Laboratory data

- PrRh2Ge2: Néel temperature (measured) 47 K